Lutetium aluminium garnet exhibits a band gap of approximately 7.0 eV. Ce3Al is a metal (Eg = 0 eV).